Measured properties

[measured] ThO2 (ceramic, 293 to 1773 K): linear thermal expansion coefficient = 10 10⁻⁶/K
[measured] BeAl2O4 (chrysoberyl, along bisector of obtuse angle of optic axes, 313 K): linear thermal expansion coefficient = 6 10⁻⁶/K